Experimental results

As measured, ZrN (theoretical pore-free density) is found to have a density of 7290 kg/m³. Zn (293 K) was studied experimentally, and its density equals 7144 kg/m³. Sb (293 K) was studied experimentally, and its density equals 6700 kg/m³. NH4Cr(SO4)2(H2O)12 (293 K) was studied experimentally, and its density equals 1720 kg/m³. Ce (P63/mmc, β, 298 K) was studied experimentally, and its density equals 6749 kg/m³. Cu (annealed) was studied experimentally, and its density equals 8940 kg/m³. As measured, Ni is found to have a density of 8858 kg/m³. Pb3O4 (P42/mbc, minium) was studied experimentally, and its density equals 9100 kg/m³. As measured, Cu (approximate rounded engineering value) is found to have a density of 8960 kg/m³. As measured, HIO3 (orthorhombic 222) is found to have a density of 4629 kg/m³. As measured, Si (high purity, 298 K) is found to have a density of 2329 kg/m³. As measured, SiC (α, wurtzite type) is found to have a density of 3160 kg/m³. As measured, Ag2CO3 (298 K) is found to have a density of 6077 kg/m³. S (β, 293 K) was studied experimentally, and its density equals 1958 kg/m³. V (bcc, 293 K) was studied experimentally, and its density equals 6160 kg/m³. As measured, Cu (rounded engineering value) is found to have a density of 8960 kg/m³.